Task: give the experimental result for Mg2Sn (Fm-3m).
Answer: elastic constant C12 20.8 GPa

Task: give the experimental result for SrTiO3 (cubic).
Answer: elastic constant C12 102.5 GPa

Q: What elastic constant C12 has been measured for U?
A: 46 GPa.

Task: give the experimental result for InAs (cubic).
Answer: elastic constant C12 46.4 GPa

Task: give the experimental result for TlCl0.7Br0.3 (cubic, 298 K).
Answer: elastic constant C12 14.9 GPa

Task: give the experimental result for ZnS (cubic (-43m)).
Answer: elastic constant C12 64.8 GPa

Task: give the experimental result for Nb (Im-3m, bcc, 298 K).
Answer: elastic constant C12 125.6 GPa

Q: What elastic constant C12 has been measured for Al2O3 (R-3c, sapphire)?
A: 158 GPa.

Q: What elastic constant C12 has been measured for NaF?
A: 25.6 GPa.

Q: What elastic constant C12 has been measured for Dy (P63/mmc, hcp, 298 K)?
A: 26.2 GPa.

Q: What elastic constant C12 has been measured for HfV2 (Fd-3m, Laves C15, 200 K)?
A: 102 GPa.

Task: give the experimental result for KCl (300 K).
Answer: elastic constant C12 6.6 GPa

Q: What elastic constant C12 has been measured for Co2SiO4 (olivine, 298 K)?
A: 102 GPa.

Task: give the experimental result for Ca3Rh4Sn13 (200 K).
Answer: elastic constant C12 73.3 GPa

Task: give the experimental result for InAs0.91Sb0.09 (F-43m, zinc-blende, 298 K).
Answer: elastic constant C12 40.4 GPa

Q: What elastic constant C12 has been measured for TiO2 (tetragonal, 4/mmm)?
A: 173 GPa.

Q: What elastic constant C12 has been measured for CsBr (isothermal, converted from adiabatic, 300 K)?
A: 7.19 GPa.

Task: give the experimental result for Al (Fm-3m, fcc).
Answer: elastic constant C12 63 GPa

Q: What elastic constant C12 has been measured for N2 (α, 15 K)?
A: 2 GPa.

Task: give the experimental result for PbSe (298 K).
Answer: elastic constant C12 19.3 GPa

Task: give the experimental result for Ag0.9760Zn0.0240 (298 K).
Answer: elastic constant C12 91.6 GPa

Q: What elastic constant C12 has been measured for GaSb (cubic)?
A: 40.23 GPa.

Q: What elastic constant C12 has been measured for Si (298 K)?
A: 65.23 GPa.

Task: give the experimental result for K (Im-3m, bcc).
Answer: elastic constant C12 3.18 GPa